Reported measurements

In the laboratory, Ag (atomization enthalpy at 25 C, 298 K) shows a cohesive energy of 284.9 kJ/mol.
According to lab measurements, Hf (P63/mmc, hcp) has a cohesive energy of 611.27 kJ/mol.